Fe (Im-3m, bcc, 293 K) | lab-measured | heat capacity 25 J/(mol K)
Mn3O4 (298.15 K) | lab-measured | heat capacity 148.1 J/(mol K)
MgO (300 K) | lab-measured | heat capacity 35.4 J/(mol K)
ThCl4 (298 K) | lab-measured | heat capacity 121 J/(mol K)